composition	monoclinic angle β (measured) [°]
VO2 (film, metallic monoclinic (mM))	122.61
Sr2RhF7 (monoclinic)	91